Values from experiment

[experimental] Pb10Si3Se3O24F2 (P63/m, powder, apatite, nominal composition, slight decomposition possible): unit cell = a = 10.15 Å, c = 7.48 Å
[experimental] RhSbO4 (P42/mnm, C4 (rutile) type): unit cell = a = 4.61 Å, c = 3.11 Å
[experimental] NdGaO3: unit cell = a = 5.44 Å, b = 5.5 Å, c = 7.71 Å
[experimental] BiLi(MoO4)2 (I41/a, scheelite type): unit cell = a = 5.23 Å, c = 11.5 Å
[experimental] CdSb (CdSb type): unit cell = a = 6.47 Å, b = 8.25 Å, c = 8.53 Å
[experimental] Tl2Ba2CuO6 (powder, Tl-2201, orthorhombic): unit cell = a = 5.47 Å, b = 5.48 Å, c = 23.28 Å
[experimental] V2O5 (polycrystal, Pechini method synthesis): unit cell = a = 11.51 Å, b = 3.56 Å, c = 4.37 Å
[experimental] TaN (P-6m2, WC type): unit cell = a = 2.94 Å, c = 2.89 Å
[experimental] Cu2ZnSiSe4 (wurtz-stannite, 300 K): unit cell = a = 7.82 Å, b = 6.72 Å, c = 6.44 Å
[experimental] NiO(OH) (β, CdI2 type): unit cell = a = 2.82 Å, c = 4.85 Å
[experimental] Sr4OBr6 (hexagonal): unit cell = a = 9.82 Å, c = 7.51 Å
[experimental] Cu2HgSnSe4 (tetragonal): unit cell = a = 5.82 Å
[experimental] NbC0.81H0.40 (fcc): unit cell = a = 4.45 Å
[experimental] Pr (α): unit cell = a = 3.67 Å, c = 11.84 Å
[experimental] Ni3Sn (P63/mmc, Mg3Cd type, LT, annealed at 700 °C, in Ni-P-Sn multiphase sample): unit cell = a = 5.3 Å
[experimental] Ag2Te (β, cubic, high-temperature form, stable above 155 C): unit cell = a = 6.64 Å